compound, source, smallest direct gap [eV]
"AlAs (F-43m, zincblende, 300 K)", lab-measured, 3.0